Laboratory data

formula	thermal conductivity (measured) [W/(m K)]
Cu0.581Ni0.419 (273 K)	22.213
Pt (273 to 473 K)	69.9